Values from experiment

When TiB2 (P6/mmm, C32, hexagonal) is measured, the density is 4.5 g/cm³. Researchers measured Ti0.7163Cr0.2837 (β, brine quenched) and found that its density is 5 g/cm³. When Al6Si2O13 (ceramic, mullite, approximate value) is measured, the density is 3 g/cm³. Researchers measured SnSb2Te4 (trigonal, calculated from lattice parameters) and found that its density is 6.5 g/cm³. When PbO (massicot) is measured, the density is 9.6 g/cm³. Researchers measured CuS (P63/mmc, covellite, X-ray density) and found that its density is 4.7 g/cm³. Researchers measured Fe2P (barringerite, hexagonal) and found that its density is 6.9 g/cm³. Researchers measured Yb (near room temperature, 298 K) and found that its density is 6.9 g/cm³.